{"formula": "Sn (white)", "source": "measured", "heat of fusion [kJ/mol]": 7.1}